Laboratory data

By experiment, one obtains for Ag (linear term of fitted expansion polynomial, at 0 C, 273 K) a linear thermal expansion coefficient of 19 10⁻⁶/K.
Measurements on Na yield a linear thermal expansion coefficient of 71 10⁻⁶/K.
By experiment, one obtains for NbC0.50 (hexagonal, 298 to 1273 K) a linear thermal expansion coefficient of 7.6 10⁻⁶/K.
By experiment, one obtains for Al2O3 (α, corundum, 273 to 1273 K) a linear thermal expansion coefficient of 8 10⁻⁶/K.
Measurements on Au (273 to 573 K) yield a linear thermal expansion coefficient of 13 10⁻⁶/K.
Measurements on AlN (ceramic, typical value, 293 to 1273 K) yield a linear thermal expansion coefficient of 5.5 10⁻⁶/K.
Measurements on LiAlSi2O6 (β-spodumene, along a, 298 to 873 K) yield a linear thermal expansion coefficient of -2.4 10⁻⁶/K.
Measurements on Zr2O(PO4)2 (α, along c) yield a linear thermal expansion coefficient of 7 10⁻⁶/K.
Measurements on SrZrO3 (film, orthorhombic, flame-sprayed coating, 9.8% porosity, 294 to 1373 K) yield a linear thermal expansion coefficient of 8.5 10⁻⁶/K.
By experiment, one obtains for Al2O3 (average coefficient, in the basal plane) a linear thermal expansion coefficient of 8.3 10⁻⁶/K.
Measurements on Zn3(Fe(CN)6)2 (powder, cubic Prussian Blue analogue, 84 to 300 K) yield a linear thermal expansion coefficient of -31 10⁻⁶/K.
Measurements on TiC (cubic) yield a linear thermal expansion coefficient of 7 10⁻⁶/K.
Measurements on Cu (sheet glued on graphite, 298 to 403 K) yield a linear thermal expansion coefficient of 18 10⁻⁶/K.
By experiment, one obtains for Al (99.996% purity, 293 to 373 K) a linear thermal expansion coefficient of 24 10⁻⁶/K.
By experiment, one obtains for LaNb0.9As0.1O4 (C2/c, fergusonite, in dry Ar, 298 to 613 K) a linear thermal expansion coefficient of 14 10⁻⁶/K.
Measurements on Al2O3 (ceramic, 99% alumina, 298 to 673 K) yield a linear thermal expansion coefficient of 7 10⁻⁶/K.